formula, source, unit cell
"Mn3U5O15.8 (Fm-3m, fluorite)", experimental, a = 5.29 Å
Eu(OH)3 (hexagonal), experimental, "a = 6.32 Å, c = 3.63 Å"
"CuI (F-43m, zinc blende)", experimental, a = 6.05 Å
Cu3PS2.36Se1.64 (enargite type), experimental, "a = 7.46 Å, b = 6.46 Å, c = 6.17 Å"
"Pb2CO3Cl2 (P4/mbm, phosgenite)", experimental, "a = 8.11 Å, c = 8.81 Å"
"GdH2 (Fm-3m, β (fluorite), 300 K)", experimental, a = 5.3 Å
"UAl2Cu (I4/mmm, TiAl3 type)", experimental, "a = 3.86 Å, c = 8.74 Å"
"Ca2Fe2Sb2O3(AsO3)4 (I41/amd, stenhuggarite)", experimental, "a = 16.12 Å, c = 10.7 Å"